Laboratory data

[experimental] CoNa3P3O10(H2O)12: unit cell = a = 15.06 Å, b = 9.24 Å, c = 14.7 Å
[experimental] CaAl2Si6O16(H2O)4 (yugawaralite): unit cell = a = 6.73 Å, b = 13.95 Å, c = 10.03 Å
[experimental] Sr2Nb2O7: unit cell = a = 3.93 Å, b = 26.73 Å, c = 5.68 Å
[experimental] MgF2 (tetragonal, 298 K): unit cell = a = 4.63 Å, c = 3.05 Å
[experimental] Bi4(Ti0.99Fe0.01)3O12 (ceramic, orthorhombic): unit cell = a = 5.45 Å, b = 5.41 Å, c = 32.83 Å
[experimental] YBa2Cu3O7 (orthorhombic, YBa2Cu3O7-y, 298 K): unit cell = a = 3.83 Å, b = 3.89 Å, c = 11.65 Å
[experimental] BiNH4(PO3)4 (type IV): unit cell = a = 10.93 Å, b = 9.03 Å, c = 10.44 Å
[experimental] MgAl2O4 (Fd-3m, cubic spinel): unit cell = a = 8.06 Å